Measurements on SmRh4B4 (P42/nmc, CeCo4B4 type, shortest metal-metal distance, for Rh-Rh) yield a bond length of 2.6 Å. Measurements on USiO4 (coffinite, mean over SiO4 tetrahedron, for Si-O) yield a bond length of 1.6 Å. Measurements on Li (Im-3m, bcc, for Li-Li, 293 K) yield a bond length of 3 Å. Measurements on GaSb (F-43m, zincblende, for Ga-Sb) yield a bond length of 2.6 Å.